[experimental] Tl (solid at melting point, 576 K): resistivity = 35.5 μΩ cm
[experimental] Ta (residual resistivity subtracted, 295 K): resistivity = 13.1 μΩ cm